Reported measurements

- Cd (from about half the Debye temperature up to it, calorimetric): Debye temperature (lab-measured) 165 K
- CaF2 (calorimetric): Debye temperature (lab-measured) 480 K
- Al (from heat capacity at T near half the Debye temperature, calorimetric): Debye temperature (lab-measured) 385 K
- AlSb (273 K): Debye temperature (lab-measured) 370 K
- FeSe2 (calorimetric): Debye temperature (lab-measured) 366 K
- C60 (solid C60 (fullerite)): Debye temperature (lab-measured) 70 K
- Sn (I41/amd, white, from data near half the Debye temperature, calorimetric): Debye temperature (lab-measured) 170 K
- Ge (cubic): Debye temperature (lab-measured) 380 K
- Ta (Im-3m, bcc, from specific heat between θ/2 and θ, calorimetric): Debye temperature (lab-measured) 230 K
- KBr (limit T to 0 K, elastic, 0 K): Debye temperature (lab-measured) 173 K
- Ba8Ni5.8Ge40.2 (clathrate, calorimetric): Debye temperature (lab-measured) 269 K
- V0.99Fe0.01O2 (from heat capacity at 50-100 K, calorimetric): Debye temperature (lab-measured) 720 K